Experimental results

Experiment gives GaSb (at 619.9 nm, 300 K) a refractive index of 5.239. Experiment gives Na2HPO4(H2O)12 a refractive index of 1.432. Experiments find that CsI (at 29820 nm, 297 K) has a refractive index of 1.7085. Experiments find that La2O3 (film, at 300 nm) has a refractive index of 1.98. Experiments find that Ca2Mg3Al2Si6Al2O22(OH)2 (at 589 nm, tschermakite, greatest principal value) has a refractive index of 1.657. Experiment gives La2O3 (film, visible) a refractive index of 1.85. Experiments find that NaCl (Fm-3m, rock salt, visible light) has a refractive index of 1.54. Experiment gives Mg2PO4F (at 589 nm, wagnerite, middle principal value, 298 K) a refractive index of 1.57. Experiments find that LiFePO4 (at 589 nm, triphylite, greatest principal value) has a refractive index of 1.702. Experiment gives MgF2 (film, at 550 nm, coating material, approximate wavelength (visible)) a refractive index of 1.38. Experiments find that NaMnPO4 (at 589 nm, natrophilite, greatest principal value) has a refractive index of 1.684. Experiments find that InAs (film, at 3500 nm, evaporated film, substrate at 400 C) has a refractive index of 3. Experiments find that Cr2O3 (film, at 700 nm) has a refractive index of 2.242. Experiment gives Y3Al5O12 (Ia-3d, at 589 nm, garnet) a refractive index of 1.823. Experiment gives BaU6O19(H2O)11 (at 589 nm, billietite, middle principal value) a refractive index of 1.8. Experiments find that ZnO (average index) has a refractive index of 2.01. Experiments find that CuCl (cubic) has a refractive index of 1.93. Experiment gives Ni6Fe2(OH)16CO3(H2O)4 (at 589 nm, reevesite, along c) a refractive index of 1.65. Experiments find that Ge (infrared, within 1.8 to 12 um transmission range) has a refractive index of 4. Experiments find that GaAs (at 1150 nm, 298 K) has a refractive index of 3.45. Experiment gives Ge (amorphous, film, at 2000 nm, electron beam evaporated, substrate below 300 C) a refractive index of 4.4. Experiment gives ZnSe (at 740 nm) a refractive index of 2.542. Experiment gives LiTaO3 (at 589 nm) a refractive index of 2.175. Experiment gives Ca6Al2(SO4)3(OH)12(H2O)26 (P31c, at 589 nm, ettringite, in the basal plane) a refractive index of 1.464.